{"formula": "Al (at 632 nm)", "source": "experimental", "reflectance [%]": 91}
{"formula": "FeTiO3 (ilmenite, white light (3050 K source), relative to pyrite 54.5%, mean over orientations, 298 K)", "source": "experimental", "reflectance [%]": 19.4}
{"formula": "Cu12Sb4S13 (at 470 nm, tetrahedrite)", "source": "experimental", "reflectance [%]": 31.6}
{"formula": "MoS2 (molybdenite, green light, in the basal plane)", "source": "experimental", "reflectance [%]": 36}
{"formula": "Sb2S3 (at 650 nm, stibnite, middle principal value)", "source": "experimental", "reflectance [%]": 39.6}
{"formula": "Cr (film, at 250 nm, electrodeposited, 100 um thick)", "source": "experimental", "reflectance [%]": 62}
{"formula": "NH4Br (at 94000 nm, solid, residual-ray band)", "source": "experimental", "reflectance [%]": 28.8}
{"formula": "SiC ((0001) face, at 620 nm, in air, basal plate)", "source": "experimental", "reflectance [%]": 20}
{"formula": "Bi (R-3m, at 400 nm, R2, higher of two polarisations)", "source": "experimental", "reflectance [%]": 61.6}
{"formula": "Cu (film, at 582 nm)", "source": "experimental", "reflectance [%]": 72.5}
{"formula": "RuS2 (Pa-3, at 580 nm, laurite)", "source": "experimental", "reflectance [%]": 39}
{"formula": "AgBi1.6Te2 (at 559 nm, volynskite)", "source": "experimental", "reflectance [%]": 54.3}